What is the band gap of GeLaPt? It has none, as it is a metal. CaLa2S4 (Eg = 2.7 eV) is a semiconductor.